Energy gap
- GaAs0.6P0.4: 1.91 eV
- BaGa2Sb2: 0.35 eV
- CdGa2S2Se2: 2.67 eV
- thallium gallium diselenide (TlGaSe2): 1.93 eV